Measured properties

Na2SO4 (at 589 nm, β (Wyrouboff), approximate, quenched from 195-215 C, mixed with other phases, greatest principal value) by measurement -> refractive index 1.48
MgF2 (film, at 550 nm, indicative, varies with preparation) by measurement -> refractive index 1.383
Si (amorphous, at 10600 nm, 298 K) by measurement -> refractive index 3.7
Ag3AsS3 (proustite, typical value, in the basal plane) by measurement -> refractive index 3.019
ZnSe (ceramic, at 656.3 nm, 293 K) by measurement -> refractive index 2.5779
SiO2 (at 589 nm, tridymite, average over directions) by measurement -> refractive index 1.47
Si3N4 (amorphous, at 248 nm) by measurement -> refractive index 2.278
Hg0.795Cd0.205Te (at 20000 nm, 300 K) by measurement -> refractive index 3.48